Values from experiment

By experiment, one obtains for Ag (fcc) a Young's modulus of 77 GPa.
By experiment, one obtains for Y3Al5O12 (Ia-3d, ceramic, garnet) a Young's modulus of 290 GPa.
Measurements on Ni (commercial purity, >99%, 296 K) yield a Young's modulus of 207 GPa.
Measurements on WC yield a Young's modulus of 696 GPa.
Measurements on Rb (Im-3m, bcc, 298 K) yield a Young's modulus of 2.35 GPa.
Measurements on Mg (hexagonal, 298 K) yield a Young's modulus of 45.2 GPa.
By experiment, one obtains for Al2O3 (ceramic, ceramic of density 3800 kg/m3) a Young's modulus of 345 GPa.
Measurements on Pt (298 K) yield a Young's modulus of 166 GPa.
Measurements on Sb (rhombohedral) yield a Young's modulus of 54.9 GPa.
By experiment, one obtains for Ta (bcc) a Young's modulus of 187 GPa.
By experiment, one obtains for NaBr (polycrystal, cubic, polycrystalline average calculated from single-crystal elastic data, 293 K) a Young's modulus of 28 GPa.
By experiment, one obtains for Si3N4 (ceramic, representative value for bearing-grade ceramic) a Young's modulus of 300 GPa.
Measurements on Cu (fcc) yield a Young's modulus of 117 GPa.
Measurements on SiO2 (amorphous, 99.5% silica glass, nominal) yield a Young's modulus of 68.9 GPa.
By experiment, one obtains for Cr0.75Al0.25N (Fm-3m, film, B1 NaCl type, sputtered 600 nm film on Si(100), nanocrystalline) a Young's modulus of 233 GPa.
By experiment, one obtains for Fe0.51Ni0.49 (polycrystal, annealed, 50% Ni by weight) a Young's modulus of 170 GPa.
Measurements on SiO2 (amorphous, fused quartz, 298 K) yield a Young's modulus of 72.8 GPa.
Measurements on Mg (annealed, 298 K) yield a Young's modulus of 45 GPa.
By experiment, one obtains for Al (99.5% purity, longitudinal) a Young's modulus of 71 GPa.
By experiment, one obtains for Mo (polycrystal, recrystallised annealed wire, 298 K) a Young's modulus of 313.81 GPa.
Measurements on AgCl yield a Young's modulus of 19.99 GPa.
Measurements on Al2O3 (ceramic, 1366 K) yield a Young's modulus of 290 GPa.
By experiment, one obtains for TiC (ceramic, 298 K) a Young's modulus of 379 GPa.
By experiment, one obtains for C (Fd-3m, film, diamond, polycrystalline film on silicon, average over thickness) a Young's modulus of 940 GPa.